Values from experiment

In the laboratory, Bi2MoO6 (Pca21, koechlinite, X-ray density) shows a density of 8.28 g/cm³.

According to lab measurements, PtS (tetragonal, 298 K) has a density of 10.04 g/cm³.

In the laboratory, NaCaB5O9 (P21/c, calculated from X-ray cell) shows a density of 2.601 g/cm³.

According to lab measurements, FeCl2 (R-3m, lawrencite) has a density of 3.22 g/cm³.